Laboratory data

[experimental] U (α, along b, 273 to 373 K): linear thermal expansion coefficient = -0.3 10⁻⁶/K
[experimental] TiO2 (P42/mnm, rutile, along a, 673 to 1073 K): linear thermal expansion coefficient = 8.3 10⁻⁶/K
[experimental] Ge (600 K): linear thermal expansion coefficient = 7.2 10⁻⁶/K
[experimental] LiYF4 (along a, 300 K): linear thermal expansion coefficient = 14 10⁻⁶/K
[experimental] Fe3O4 (magnetite, 273 to 373 K): linear thermal expansion coefficient = 9.5 10⁻⁶/K
[experimental] SiO2 (amorphous, 373 K): linear thermal expansion coefficient = 0.5 10⁻⁶/K
[experimental] SiO2 (amorphous, fused silica, approximate): linear thermal expansion coefficient = 0.5 10⁻⁶/K
[experimental] Hf (P63/mmc, hcp, cold worked, 293 to 700 K): linear thermal expansion coefficient = 5.9 10⁻⁶/K
[experimental] Nd0.6Sr0.4Co0.2Fe0.8O3 (perovskite, 373 to 973 K): linear thermal expansion coefficient = 13 10⁻⁶/K
[experimental] Nb4AlC3 (P63/mmc, ceramic, Ti4AlN3 type, 473 to 1373 K): linear thermal expansion coefficient = 7.2 10⁻⁶/K
[experimental] Sb (in the basal plane, 293 to 673 K): linear thermal expansion coefficient = 8.1 10⁻⁶/K
[experimental] TiSi2 (mean coefficient): linear thermal expansion coefficient = 10 10⁻⁶/K
[experimental] Lu2W3O12 (298 K): linear thermal expansion coefficient = -6.8 10⁻⁶/K
[experimental] CaMgSi2O6 (diopside, along perpendicular to (100)): linear thermal expansion coefficient = 6.6 10⁻⁶/K
[experimental] SiC (α, 298 to 1273 K): linear thermal expansion coefficient = 5.1 10⁻⁶/K
[experimental] ZnSe (polycrystal, CVD): linear thermal expansion coefficient = 7.8 10⁻⁶/K